Reported measurements

CaF2 (polycrystal, fluorite) | experimental | Abbe number 95.2
Y3Al5O12 (Ia-3d, ceramic, garnet) | experimental | Abbe number 52.5
SiO2 (amorphous, fused silica, 293 K) | experimental | Abbe number 67.88
CdF2 (Fm-3m, fluorite) | experimental | Abbe number 61
ZnSe (infrared, 8-12 micron band) | experimental | Abbe number 58
CaF2 (Fm-3m, fluorite) | experimental | Abbe number 94.9
SiO2 (amorphous, fused silica) | experimental | Abbe number 67.83
KH2PO4 (greatest principal value) | experimental | Abbe number 57
BeF2 (amorphous, glass) | experimental | Abbe number 106